Laboratory data

Si (100 K) was studied experimentally, and its thermal conductivity equals 884 W/(m K).
Al2O3 (ceramic, 96% purity substrate) was studied experimentally, and its thermal conductivity equals 24.7 W/(m K).
As measured, W (293 K) is found to have a thermal conductivity of 167 W/(m K).
As measured, Pb is found to have a thermal conductivity of 34.3 W/(m K).
As measured, Si (film, heavily doped polycrystalline film, 1.6e20 cm-3) is found to have a thermal conductivity of 17 W/(m K).
ZrN (Fm-3m, B1) was studied experimentally, and its thermal conductivity equals 20.5 W/(m K).
C (amorphous, 800 K) was studied experimentally, and its thermal conductivity equals 2.37 W/(m K).
Tl2SnTe3 (450 K) was studied experimentally, and its thermal conductivity equals 0.2 W/(m K).